Reported measurements

composition, source, Knoop hardness [kgf/mm²]
"C (Fd-3m, diamond, HK 50)", experimental, 7600
"SiC (approximate, abrasive grain)", experimental, 2400
"NiAl ((100) face, 500 g load, long axis of indenter along <110>, along <110>)", experimental, 261
Fe2O3 (rhombohedral), experimental, 1000
Ta3ZrC4 (100 g load), experimental, 1300
SiC, experimental, 2500
"ThO2 (ceramic, typical sintered ceramic)", experimental, 700
"ZrO2 (ceramic, 298 K)", experimental, 1000